Values from experiment

Experiment gives PbSe (transverse) an electron mass of 0.04 m_e.

Experiment gives Si (Fd-3m, diamond, density-of-states, 4.2 K) an electron mass of 1.062 m_e.